Values from experiment

BeAl2O4 (at 589 nm, chrysoberyl, colorless natural crystal, least principal value) | lab-measured | refractive index 1.74
SiO2 (amorphous, at 400 nm, fused quartz, 297 K) | lab-measured | refractive index 1.4702